Values from experiment

In the laboratory, CdO (Fm-3m, NaCl type, 298 K) shows a standard entropy of 13.1 cal/(mol K).